Measured properties

[experimental] Ba2.20Li0.60Nb5O15 (tungsten bronze): ferroelectric Curie temperature = 852 K
[experimental] GdMnO3 (film, orthorhombic, 110 nm strained film on (001) SrTiO3): ferroelectric Curie temperature = 75 K
[experimental] SbSI (film, pulsed laser deposited and annealed, 4 um thick): ferroelectric Curie temperature = 292.3 K
[experimental] SrBi2Nb2O9 (ceramic, orthorhombic): ferroelectric Curie temperature = 713 K
[experimental] LiCu2O2: ferroelectric Curie temperature = 23 K
[experimental] Sr0.998Ca0.002TiO3 (smeared transition, temperature of permittivity maximum): ferroelectric Curie temperature = 14 K
[experimental] Ba2KNb1.5Ta3.5O15 (tungsten bronze): ferroelectric Curie temperature = 96 K
[experimental] PbFe0.5Nb0.5O3 (ceramic, smeared transition, permittivity maximum): ferroelectric Curie temperature = 371 K